Measurements on NiAs (nickeline, green light, along c) yield a reflectance of 42.8 %.